Laboratory data

- Dy: pressure derivative of the bulk modulus (experimental) 5.1
- CsCl (isothermal pressure derivative of adiabatic modulus, 298 K): pressure derivative of the bulk modulus (experimental) 5.6
- KF (NaCl structure, from pressure derivatives of single-crystal elastic constants): pressure derivative of the bulk modulus (experimental) 5.3
- V: pressure derivative of the bulk modulus (experimental) 4.3
- InAs (6-coordinate, high-pressure phase): pressure derivative of the bulk modulus (experimental) 7.3
- MgO (Fm-3m, rock salt, adiabatic modulus, 298 K): pressure derivative of the bulk modulus (experimental) 4.3
- RbI (Fm-3m, rock salt, isothermal, 295 K): pressure derivative of the bulk modulus (experimental) 5.5
- PdCoO2 (delafossite, 3rd-order Birch-Murnaghan fit to 10 GPa, error 0.5): pressure derivative of the bulk modulus (experimental) 0.7
- CsCl (Pm-3m, CsCl structure, isothermal pressure derivative of adiabatic modulus, 298 K): pressure derivative of the bulk modulus (experimental) 5.6
- Fe2SiO4 (Pnma, fayalite): pressure derivative of the bulk modulus (experimental) 5.2
- Ge: pressure derivative of the bulk modulus (experimental) 4.5
- Rb (195 K): pressure derivative of the bulk modulus (experimental) 4
- NaAlSiO4 (Pnma, polycrystal, calcium ferrite type, third-order Birch-Murnaghan fit, K' refined): pressure derivative of the bulk modulus (experimental) 4.6
- MgAl2O4 (Fd-3m, spinel): pressure derivative of the bulk modulus (experimental) 4.9
- KF (B2, isothermal, high-pressure phase, extrapolated to zero pressure): pressure derivative of the bulk modulus (experimental) 5.4
- MgO (Fm-3m, halite): pressure derivative of the bulk modulus (experimental) 3.9
- Ar (solid, 4 K): pressure derivative of the bulk modulus (experimental) 7.2
- Fe2SiO4 (fayalite, isothermal): pressure derivative of the bulk modulus (experimental) 5.2
- GaAs: pressure derivative of the bulk modulus (experimental) 4.8
- Si (Fd-3m, diamond): pressure derivative of the bulk modulus (experimental) 4.7
- Fe5Si3 (P63/mcm, hexagonal P6_3/mcm): pressure derivative of the bulk modulus (experimental) 3.6